Researchers measured Zn (along c, 293 K) and found that its resistivity is 6.16 μΩ cm.
Researchers measured Ni (polycrystal, electroformed, 99.8% pure, 293 K) and found that its resistivity is 7 μΩ cm.
When Pb2Ru2O6.5 (pyrochlore, 300 K) is measured, the resistivity is 500 μΩ cm.
When Fe0.011Ni0.989 (400 K) is measured, the resistivity is 12.8 μΩ cm.
When Cu (commercial annealed, 293 K) is measured, the resistivity is 1.7241 μΩ cm.
When Mg (heading says room temperature, text says near 0 C, in the basal plane) is measured, the resistivity is 4.22 μΩ cm.
Researchers measured Pt0.678Rh0.322 (polycrystal, annealed, composition converted from wt%, 293 K) and found that its resistivity is 20.8 μΩ cm.
When Ru (293 K) is measured, the resistivity is 8 μΩ cm.
When Cu0.893Ni0.107 (300 K) is measured, the resistivity is 13.96 μΩ cm.
Researchers measured Er (ideal, residual resistivity subtracted, 150 K) and found that its resistivity is 52 μΩ cm.
Researchers measured W (2000 K) and found that its resistivity is 55.7 μΩ cm.
Researchers measured YB4 (tetragonal) and found that its resistivity is 29 μΩ cm.
When Sn (gray, α, conductivity, intrinsic, 298 K) is measured, the resistivity is 333.3 μΩ cm.
Researchers measured Mg (hcp, 273 K) and found that its resistivity is 4.18 μΩ cm.
Researchers measured CuCr2Se4 (Fd-3m, spinel, 298 K) and found that its resistivity is 100 μΩ cm.
When C (graphite, conductivity, natural graphite (Ticonderoga), along c, 77 K) is measured, the resistivity is 3300 μΩ cm.
Researchers measured Ir (273 K) and found that its resistivity is 5.15 μΩ cm.
When Er (P63/mmc, hcp, 77 K) is measured, the resistivity is 43 μΩ cm.
When Mg (hexagonal, 293 K) is measured, the resistivity is 4.4 μΩ cm.
When Sn (at standard temperature, along a) is measured, the resistivity is 10 μΩ cm.
When Al (conductivity, 273 K) is measured, the resistivity is 2.5 μΩ cm.
When Be (293 K) is measured, the resistivity is 4.2 μΩ cm.
Researchers measured W2C (hexagonal) and found that its resistivity is 80 μΩ cm.
When Ta (2000 K) is measured, the resistivity is 78.9 μΩ cm.